Measured properties

Mo2C (298 K) by measurement -> formation enthalpy -11 kcal/mol
SiO2 (amorphous) by measurement -> formation enthalpy -215.7 kcal/mol
ThC0.75 (298 K) by measurement -> formation enthalpy -16.6 kcal/mol
MnSiO3 (amorphous, glass, 298 K) by measurement -> formation enthalpy -294 kcal/mol
H2SO4 (from rhombic sulfur and gaseous elements) by measurement -> formation enthalpy -193.1 kcal/mol
KCl (298 K) by measurement -> formation enthalpy -104.3 kcal/mol
SnO (291 K) by measurement -> formation enthalpy -67.7 kcal/mol
NaIO3(H2O)5 (298 K) by measurement -> formation enthalpy -466.6 kcal/mol
FeTiO3 (R-3, ilmenite) by measurement -> formation enthalpy -288.5 kcal/mol
Ti5Si3 (298 K) by measurement -> formation enthalpy -138 kcal/mol
Co(IO3)2(H2O)2 (298 K) by measurement -> formation enthalpy -258.6 kcal/mol
SrBr2(H2O)1 (298 K) by measurement -> formation enthalpy -246.2 kcal/mol
As2Te3 (298 K) by measurement -> formation enthalpy -9 kcal/mol
Zr(SO4)2(H2O)4 (298.15 K) by measurement -> formation enthalpy -825.6 kcal/mol
Ta2N (298 K) by measurement -> formation enthalpy -64.7 kcal/mol
Ag2S (orthorhombic, 298 K) by measurement -> formation enthalpy -7.79 kcal/mol
MgZn (298 K) by measurement -> formation enthalpy -4 kcal/mol
P4O10 (298 K) by measurement -> formation enthalpy -713 kcal/mol
Ba(ClO4)2(H2O)3 (298 K) by measurement -> formation enthalpy -405.4 kcal/mol
AlF3 (298.15 K) by measurement -> formation enthalpy -360.2 kcal/mol
Eu2(SO4)3(H2O)8 by measurement -> formation enthalpy -1523.4 kcal/mol
Sr3MgSi2O8 (298 K) by measurement -> formation enthalpy -1058.9 kcal/mol
Eu2O3 (298 K) by measurement -> formation enthalpy -392.3 kcal/mol
ZrC (NaCl type) by measurement -> formation enthalpy -45 kcal/mol
PbO2 (plattnerite) by measurement -> formation enthalpy -66 kcal/mol
TlNO3 (298 K) by measurement -> formation enthalpy -58.01 kcal/mol
BeCl2 (298 K) by measurement -> formation enthalpy -118.25 kcal/mol
FeMgSi2O6 (hypersthene) by measurement -> formation enthalpy -658.6 kcal/mol
SrCO3 (amorphous) by measurement -> formation enthalpy -278.1 kcal/mol
Tl2O3 (298 K) by measurement -> formation enthalpy -93.3 kcal/mol
ReSi2 (MoSi2 type, 298 K) by measurement -> formation enthalpy -16.6 kcal/mol
CaFeSi2O6 (hedenbergite) by measurement -> formation enthalpy -678.9 kcal/mol